By experiment, one obtains for CuI (F-43m, at 10600 nm, zincblende) a refractive index of 2.176.
By experiment, one obtains for B2O3 (amorphous) a refractive index of 1.48.